Values from experiment

## Ti4AlN3 (polycrystal, less than 1 vol% TiN)
Measured results
density: 4.6 g/cm³